Measured properties

[measured] Sm (R-3m, α, Sm type, cubic sites): Néel temperature = 14 K
[measured] NaV3(SO4)2(OH)6 (jarosite): Néel temperature = 33 K
[measured] LaOFeAs: Néel temperature = 138 K
[measured] Cr7S8 (NiAs-Cd(OH)2 type): Néel temperature = 125 K
[measured] ErBa2Cu3O6.53 (YBa2Cu3O7 type, ordering of Er moments): Néel temperature = 0.46 K
[measured] NaMnCl3: Néel temperature = 6.5 K
[measured] BaMnF4: Néel temperature = 26 K
[measured] MnO (bulk): Néel temperature = 117 K
[measured] La0.38Eu0.29Ca0.33MnO3 (perovskite): Néel temperature = 48 K
[measured] BiFeO3: Néel temperature = 646 K
[measured] FeF2 (body-centred tetragonal): Néel temperature = 79 K
[measured] Fe0.9023Co0.0977Cl2: Néel temperature = 21.4 K